The band gap of Ce3Cl(SiS4)2 is around 2.77 eV. ZnHg3S2Cl4 (Eg = 2.65 eV) is a semiconductor. Mercury(II) chloride (Eg = 4.4 eV) is a wide-gap material. Nb2CCl2 is a metal, with no band gap. The band gap in Ce4Si3S12 amounts to approximately 2.38 eV. The band gap of CeIr2 is 0 eV, as it is metallic.